Measured properties

- CoSb1.5Ge0.75Te0.75 (skutterudite, lattice part, 298 K): thermal conductivity (experimental) 3.82 W/(m K)
- Sb (600 K): thermal conductivity (experimental) 18.3 W/(m K)
- Fe2O3 (hematite, 673 K): thermal conductivity (experimental) 5 W/(m K)
- Au (1000 K): thermal conductivity (experimental) 279 W/(m K)
- U (100 K): thermal conductivity (experimental) 23 W/(m K)
- TlBr (343 K): thermal conductivity (experimental) 0.586 W/(m K)
- NaCo2O4 (polycrystal, total, 298 K): thermal conductivity (experimental) 2 W/(m K)
- K2Bi7.2Sb0.8Se13 (total, oriented ingot, not corrected for radiation loss, 298 K): thermal conductivity (experimental) 1.9 W/(m K)
- Fe (1073 K): thermal conductivity (experimental) 29.6 W/(m K)
- UO2 (cubic): thermal conductivity (experimental) 10 W/(m K)
- In (tetragonal, 293 K): thermal conductivity (experimental) 86 W/(m K)
- C (graphite, along c, 300 K): thermal conductivity (experimental) 5.7 W/(m K)
- Sr0.52Ba0.48Nb2O6 (along a, 300 K): thermal conductivity (experimental) 1.71 W/(m K)
- Cu0.58Ni0.42 (293 K): thermal conductivity (experimental) 22.7 W/(m K)
- As (rhombohedral, 298 K): thermal conductivity (experimental) 50 W/(m K)
- ZnO (P63mc, wurtzite, liquid route synthesis, 1000 K): thermal conductivity (experimental) 7 W/(m K)
- W (ITER-grade pure tungsten): thermal conductivity (experimental) 160 W/(m K)
- GeTe (rhombohedral, 300 K): thermal conductivity (experimental) 8 W/(m K)
- GaP (3.6e+17 carriers per cm³, S-doped n-type, as-grown, undeformed, along [-110], 12.137 K): thermal conductivity (experimental) 1400 W/(m K)
- Al (commercial purity, 293 K): thermal conductivity (experimental) 209.34 W/(m K)
- Mo (bcc, 1773 K): thermal conductivity (experimental) 82 W/(m K)
- GaN (film, simultaneous fit of all samples, 298 K): thermal conductivity (experimental) 157 W/(m K)
- TiN0.79 (ceramic, 88-90% dense, 1200 K): thermal conductivity (experimental) 26 W/(m K)
- Ni0.78Cr0.22 (nominal binary alloy, composition converted from weight %, 473 K): thermal conductivity (experimental) 15.6 W/(m K)